CrSb was studied experimentally, and its Néel temperature equals 705 K.

UCd11 was studied experimentally, and its Néel temperature equals 5 K.

La2CuO4 (sample-dependent, antiferromagnetic sample) was studied experimentally, and its Néel temperature equals 280 K.

As measured, CeCoGe3 (highest of three antiferromagnetic transitions) is found to have a Néel temperature of 20 K.

Cr2O3 (R-3c, corundum) was studied experimentally, and its Néel temperature equals 307.3 K.

Fe(N2H5)2(SO4)2 (printed as critical temperature; linear-chain magnet) was studied experimentally, and its Néel temperature equals 6 K.

As measured, SmCrO3 (perovskite) is found to have a Néel temperature of 192 K.

As measured, DyAl is found to have a Néel temperature of 20 K.

ErRu2Si2 was studied experimentally, and its Néel temperature equals 5.5 K.

PrBa2Cu3O7 (rare-earth sublattice ordering, for Pr) was studied experimentally, and its Néel temperature equals 17 K.

NdCrO3 was studied experimentally, and its Néel temperature equals 214 K.

YBa2Cu3O6 (onset of magnetic order seen by muons) was studied experimentally, and its Néel temperature equals 450 K.

MnS (fcc Mn sublattice) was studied experimentally, and its Néel temperature equals 165 K.

CrSb (P63/mmc, NiAs type, approximate, broad susceptibility peak) was studied experimentally, and its Néel temperature equals 700 K.

As measured, PrBa2Cu3O7 (Pr sublattice ordering) is found to have a Néel temperature of 17 K.

As measured, PrBa2Cu3O7 (Pmmm, powder, orthorhombic, Pr moment ordering; oxygen partly redistributed to O(5) site, for Pr) is found to have a Néel temperature of 16.2 K.